Measured properties

As measured, Gd2Ni17 (from lattice constants) is found to have a density of 8.796 g/cm³. K0.36(NH4)0.64Al(SO4)2(H2O)12 (alum) was studied experimentally, and its density equals 1.681 g/cm³. GeSe5 (amorphous, 293 K) was studied experimentally, and its density equals 4.369 g/cm³. CuSeO3(H2O)2 (P21/c, clinochalcomenite) was studied experimentally, and its density equals 3.42 g/cm³. Ca2Fe2O5 (Pnma, X-ray density) was studied experimentally, and its density equals 4.026 g/cm³. As measured, Ni (Fm-3m, fcc, 293 K) is found to have a density of 8.8 g/cm³. As measured, LiCl (Fm-3m, NaCl structure) is found to have a density of 2.074 g/cm³. As measured, MgBO2(OH) (ascharite) is found to have a density of 2.6 g/cm³. Pb3Ge(SO4)2(OH)6(H2O)3 (P-62c, fleischerite, calculated from X-ray cell) was studied experimentally, and its density equals 4.674 g/cm³. As measured, Pr6Ge2.5S14 (hexagonal, Dy6Ge2.5S14 type) is found to have a density of 4.74 g/cm³. As measured, NbB (δ, orthorhombic, theoretical density) is found to have a density of 7.57 g/cm³. As measured, MgO (Fm-3m, periclase, printed as specific gravity) is found to have a density of 3.59 g/cm³. Nd (298 K) was studied experimentally, and its density equals 7.008 g/cm³. As measured, Th(SO4)2 (monoclinic, 290 K) is found to have a density of 4.225 g/cm³. As measured, Zn (hexagonal, 293 K) is found to have a density of 7.133 g/cm³. SnI2 (288 to 298 K) was studied experimentally, and its density equals 5.21 g/cm³. NaAlSi2O6 (monoclinic) was studied experimentally, and its density equals 3.3 g/cm³. Fe0.9Ni0.1 (bcc, 298 K) was studied experimentally, and its density equals 7.884 g/cm³. As measured, Rb2LiYBr6 (Ce-doped) is found to have a density of 3.8 g/cm³. As measured, ThB4 (given as specific gravity) is found to have a density of 8.5 g/cm³. Sb2O3 (Pccn, valentinite) was studied experimentally, and its density equals 5.72 g/cm³. As measured, FeBr2 (CdI2 type) is found to have a density of 4.64 g/cm³. Fe3(PO4)2(OH)2(H2O)4 (P21/c, whitmoreite, measured specific gravity) was studied experimentally, and its density equals 2.87 g/cm³. B2O3 (amorphous, 291 to 298 K) was studied experimentally, and its density equals 1.844 g/cm³. CoSb3 (Im-3, skutterudite, 298 K) was studied experimentally, and its density equals 7.64 g/cm³. Al3(OH)3(PO4)2(H2O)5 (Pnma, wavellite, calculated from X-ray cell) was studied experimentally, and its density equals 2.37 g/cm³. As measured, LiIO3 (point group 6) is found to have a density of 4.47 g/cm³. Al2Si4O10(OH)2 (pyrophyllite, natural, 298 K) was studied experimentally, and its density equals 2.829 g/cm³. As measured, V2O5 (293 K) is found to have a density of 3.36 g/cm³. As measured, RbCl (259 K) is found to have a density of 2.8097 g/cm³. Al2O3 (FP alumina fibre) was studied experimentally, and its density equals 3.9 g/cm³. Cu1.4Te (P4/nmm, rickardite, directly measured, natural mineral) was studied experimentally, and its density equals 7.54 g/cm³.